Experimental results

formula, source, melting point [°C]
LaBr3 (Ce-doped), experimental, 783
PI3 (hexagonal), experimental, 61.5
"Cd4GeSe6 (incongruent, at four-phase point with vapour (71.3 kPa))", experimental, 863
NbF5, experimental, 75